formula, source, unit cell
Cu2CdGeS4 (orthorhombic), measured, b = 6.549 Å
"Ni3GeC0.15 (cubic, fcc metal sublattice with interstitial C)", measured, a = 3.58 Å